Another example is Ga2GeSnSe6, with a bandgap of 1.98 eV.

K2Sn2S5's bandgap is around 2.36 eV.